{"formula": "Ar (solid, 4 K)", "source": "experimental", "bulk modulus [GPa]": 2.86}
{"formula": "CdTe (F-43m, cubic ZnS type, mean cation polyhedral modulus, equals crystal's by symmetry)", "source": "experimental", "bulk modulus [GPa]": 42}
{"formula": "Cd", "source": "experimental", "bulk modulus [GPa]": 44}
{"formula": "Co2SiO4 (Fd-3m, γ, spinel, isothermal, K' fitted simultaneously)", "source": "experimental", "bulk modulus [GPa]": 203}
{"formula": "Cd (polycrystal)", "source": "experimental", "bulk modulus [GPa]": 48}
{"formula": "KMgF3 (Pm-3m, cubic perovskite, adiabatic, from single-crystal elastic constants, 293 K)", "source": "experimental", "bulk modulus [GPa]": 75.11}
{"formula": "Tb (300 K)", "source": "experimental", "bulk modulus [GPa]": 38.7}
{"formula": "ZrC0.964 (ceramic, hot-pressed, 3% porosity, adjusted to zero porosity, 298 K)", "source": "experimental", "bulk modulus [GPa]": 207}